Values from experiment

composition	resistivity (measured) [μΩ cm]
Ce (273 K)	76.9
Pu (I4/mmm, δ', body-centered tetragonal, high-temperature phase)	105
Ta2N (hexagonal)	263
TiSi1.93 (293 K)	12.8
Na (high purity, given as conductivity, 300 K)	4.69
UN (298 K)	162
W (3400 K)	111.7
Zn (Special High Grade zinc, 99.99% pure, 293 K)	5.916
Ca (293 K)	3.34
Cu (polycrystal, standard annealed copper, 99.92% Cu with 0.03% O, 293 K)	1.7241
Os (in the basal plane, 1000 K)	42.8
W (drawn, 293 K)	6
Ti3GeC2 (MAX phase, residual resistivity ratio 5.6, 300 K)	28
Pu (C2/m, beta, body-centered monoclinic, high-temperature phase, not at room temperature)	110.5
Au0.0870Pd0.9130 (400 K)	19.61
Ca (ideal, residual resistivity subtracted, 150 K)	1.52
Ni0.70Co0.30 (film, 30 nm thick, on glass, 300 K)	25
Al (Fm-3m, fcc, 293 K)	2.67
Fe (293 K)	10.1
Ti4O7 (ceramic, monolithic ceramic bar, may be porous, 423 K)	4698
Yb (ideal, residual resistivity subtracted, 250 K)	24.4
C (graphite, conductivity, natural graphite (Ticonderoga), along c, 300 K)	3030
Mo	4.88
Cr (800 K)	34.6